Values from experiment

[experimental] FeO (Fm-3m, halite type): density = 6 g/cm³
[experimental] Ca(NH4)2(PO3OH)2(H2O) (mundrabillaite, calculated from X-ray cell): density = 2.09 g/cm³
[experimental] TlBr (300 K): density = 7.462 g/cm³
[experimental] FeS: density = 4.76 g/cm³
[experimental] Pu: density = 19.3 g/cm³
[experimental] NaNO3 (soda-niter): density = 2.261 g/cm³
[experimental] HfO2: density = 10 g/cm³
[experimental] Mg0.97Fe0.03SiO3 (orthopyroxene (enstatite)): density = 3.2 g/cm³
[experimental] FeS2 (marcasite, average for natural mineral samples): density = 4.85 g/cm³
[experimental] Eu2O3 (cubic): density = 7.34 g/cm³
[experimental] Au (coined, 273 K): density = 19.32 g/cm³
[experimental] Ca5(SiO4)2CO3 (spurrite, natural): density = 3.005 g/cm³
[experimental] NH4Cl (Pm-3m, CsCl type): density = 1.531 g/cm³
[experimental] KAlSi3O8 (C2/m, sanidine): density = 2.558 g/cm³
[experimental] Al6Si2O13 (Pbam, mullite): density = 3.17 g/cm³
[experimental] Ca2B5O9(OH)(H2O) (Cc, tyretskite, monoclinic polytype, X-ray density from cell): density = 2.641 g/cm³